Reported measurements

As measured, EuSO4 (153Eu 97-keV transition, relative to Eu2O3, for Eu, 20 K) is found to have an isomer shift of 15.1 mm/s.
As measured, Ti0.5Fe2.5O4 (Fd-3m, spinel, relative to iron metal; Fe2+-like, A and B sites, for Fe, 298 K) is found to have an isomer shift of 0.79 mm/s.
As measured, Ba1.16Fe2.32Ti5.68O16 (I4/m, ceramic, hollandite, relative to metallic iron; Fe3+ doublet 1 (63%), for Fe, 300 K) is found to have an isomer shift of 0.493 mm/s.
As measured, Fe2Ta (P63/mmc, C14, relative to alpha-Fe, for Fe, 298 K) is found to have an isomer shift of -0.23 mm/s.
NaI (129I, relative to CuI, for I) was studied experimentally, and its isomer shift equals -0.05 mm/s.
FeTiO3 (ilmenite, Fe2+, relative to Fe foil, for Fe) was studied experimentally, and its isomer shift equals 1.07 mm/s.
BaFe11MnO19 (hexaferrite, 12k site, relative to alpha-Fe, for Fe, 80 K) was studied experimentally, and its isomer shift equals 0.38 mm/s.
Fe0.95O (wüstite, centre shift vs Fe, tetrahedral Fe3+, 9% component, model-dependent fit, for Fe, 298 K) was studied experimentally, and its isomer shift equals 0.6 mm/s.
Li0.5Fe0.05Ta0.95S2 (P-3m1, powder, 1T, relative to Fe metal; doublet 1 of 2, for Fe, 298 K) was studied experimentally, and its isomer shift equals 0.61 mm/s.
Fe2.82O4 (spinel, relative to iron, tetrahedral A-site Fe3+, for Fe, 298 K) was studied experimentally, and its isomer shift equals 0.27 mm/s.
As measured, RbFeF4 (α, relative to α-Fe at room temperature, for Fe, 90 K) is found to have an isomer shift of 0.545 mm/s.
As measured, SnTe (against 125I/Cu, for Te) is found to have an isomer shift of 0.28 mm/s.
As measured, Ru(NH3)5(NO)Cl3(H2O) (relative to ruthenium metal, for Ru) is found to have an isomer shift of -0.16 mm/s.
Os (189Os 36.2 keV transition, relative to 189Ir metal source, for Os) was studied experimentally, and its isomer shift equals -0.41 mm/s.
FeS (powder, troilite, relative to alpha-Fe at 295 K; in Vengerovo H5 chondrite, for Fe, 295 K) was studied experimentally, and its isomer shift equals 0.773 mm/s.
SrFe2Cr10O19 (4f1 site, relative to Rh, paramagnetic, for Fe, 295 K) was studied experimentally, and its isomer shift equals 0.23 mm/s.